La (P63/mmc, dhcp, 298 K) by measurement -> density 6.162 g/cm³
Rb2O3 (I-43d, D7_3) by measurement -> density 3.53 g/cm³
PbCO3 (cerussite) by measurement -> density 6.583 g/cm³
CdSnAs2 (298 K) by measurement -> density 5.66 g/cm³
MgB2 (hexagonal, theoretical density from lattice) by measurement -> density 2.63 g/cm³
SiC (ceramic, typical commercial ceramic) by measurement -> density 3.21 g/cm³
B6As (300 K) by measurement -> density 3.59 g/cm³
Au3.69Ba4Ge2Te9 (orthorhombic, calculated from X-ray cell) by measurement -> density 7.025 g/cm³
UB4 (tetragonal) by measurement -> density 9.38 g/cm³
(NH4)3Cu(NO3)5 by measurement -> density 1.936 g/cm³
As2O3 (273 K) by measurement -> density 3.873 g/cm³
Mn2SiO4 (tephroite, natural mineral, specific gravity) by measurement -> density 4.1 g/cm³
NaNO3 (293 K) by measurement -> density 2.27 g/cm³
Ag2CdGeS4 (Pmn21, orthorhombic, Pmn2_1) by measurement -> density 4.8334 g/cm³
Y3Ni2 (P41212, X-ray density) by measurement -> density 5.52 g/cm³
BaAl2Si2O8 (C2/c, celsian) by measurement -> density 3.35 g/cm³